{"formula": "MgO (acceptor, Li on Mg site, thermal activation energy, for Li)", "source": "measured", "defect level above the valence band [eV]": 0.69}
{"formula": "Si (acceptor, substitutional, for Au)", "source": "measured", "defect level above the valence band [eV]": 0.62}
{"formula": "Si (acceptor, upper of two levels, for Ni)", "source": "measured", "defect level above the valence band [eV]": 0.76}
{"formula": "Si (deep level, for Zn)", "source": "measured", "defect level above the valence band [eV]": 0.32}
{"formula": "GaAs (Cr3+ (3d3) charge state, substitutional on Ga site, for Cr)", "source": "measured", "defect level above the valence band [eV]": 0.74}
{"formula": "Ge (substitutional, double acceptor (2-/-), for Zn)", "source": "measured", "defect level above the valence band [eV]": 0.1}
{"formula": "SiC (P63mc, 6H, deep donor, V4+/5+ transition, cubic-like sites, optical ionisation threshold, p-type Al-doped, for V, 6 K)", "source": "measured", "defect level above the valence band [eV]": 1.5}
{"formula": "GaAs (acceptor, for Cr)", "source": "measured", "defect level above the valence band [eV]": 0.75}
{"formula": "GaAs (acceptor, attributed to Cu on Ga site, for Cu)", "source": "measured", "defect level above the valence band [eV]": 0.5}
{"formula": "BaTiO3 (thermal level, Fe3+/4+, in Rh-doped crystal, for Fe)", "source": "measured", "defect level above the valence band [eV]": 0.9}
{"formula": "GaSb (F-43m, zincblende, acceptor, approximate, for Zn)", "source": "measured", "defect level above the valence band [eV]": 0.037}
{"formula": "Ge (acceptor, substitutional, 0/- transition, for Cu)", "source": "measured", "defect level above the valence band [eV]": 0.037}